Reported measurements

As2Te3 (lightly doped, 300 K) by measurement -> band gap 1.0 eV
Sm4GaSbS9 (Aea2, orthorhombic) by measurement -> band gap 2.2 eV
GaP (intrinsic, 300 K) by measurement -> band gap 2.2 eV
BN (hexagonal) by measurement -> band gap 6.0 eV
ZnSe (F-43m, zincblende, direct, 298 K) by measurement -> band gap 2.6 eV
Gd2O3 (film, cubic bixbyite) by measurement -> band gap 5.2 eV
GeS (300 K) by measurement -> band gap 1.8 eV
Yb2O3 by measurement -> band gap 4.9 eV
InSe by measurement -> band gap 1.3 eV
GaN (hexagonal, 300 K) by measurement -> band gap 3.4 eV
AgBr (indirect, cryogenic temperature) by measurement -> band gap 2.7 eV
RuSb2 by measurement -> band gap 0.3 eV
SiC (F-43m, 3C, indirect) by measurement -> band gap 2.4 eV
Ta2O5 (amorphous, film) by measurement -> band gap 4.6 eV
VO2 (monoclinic M1, insulating phase, approximate, photoelectron spectroscopy) by measurement -> band gap 0.7 eV
Si (film, radiation-damaged, on sapphire) by measurement -> band gap 1.1 eV
WO3 (approximate value) by measurement -> band gap 2.7 eV
InP (F-43m, zinc-blende) by measurement -> band gap 1.3 eV
Pb0.88Sn0.12Te (approximate value, 77 K) by measurement -> band gap 0.1 eV
GaP (indirect, at low temperature) by measurement -> band gap 2.3 eV
InAs (direct, 300 K) by measurement -> band gap 0.4 eV
GaSe by measurement -> band gap 2.1 eV
TiO2 (anatase) by measurement -> band gap 3.2 eV
ZnO (hexagonal) by measurement -> band gap 3.3 eV
P (black phosphorus, layered) by measurement -> band gap 0.3 eV
GaN (adamantine, 300 K) by measurement -> band gap 3.4 eV
MoSe2 (approximate) by measurement -> band gap 1.1 eV
SbSeI (indirect) by measurement -> band gap 1.7 eV
BiOBr (P4/nmm, matlockite (PbFCl) type) by measurement -> band gap 2.7 eV
GaAs0.5Sb0.5 (film, direct, fully disordered, grown on (111)B InP, slight lattice mismatch) by measurement -> band gap 0.8 eV
Ga0.28In0.72As (film, lattice-mismatched layer on InP) by measurement -> band gap 0.6 eV
Si (Fd-3m, diamond, 300 K) by measurement -> band gap 1.1 eV